Measured properties

- AlN (P63mc, wurtzite, in the basal plane): electronic permittivity (measured) 4.19
- SrF2 (square of refractive index, labelled sodium D line): electronic permittivity (measured) 2.08
- HgTe (1.4e+18 carriers per cm³, n-type, background value at plasma edge, in 22.4 kG field, 296 K): electronic permittivity (measured) 14
- RbCl: electronic permittivity (measured) 2.19
- KCl (Fm-3m, rock-salt, 80 K): electronic permittivity (measured) 2.19
- AlAs (listed as refractive index squared): electronic permittivity (measured) 8.16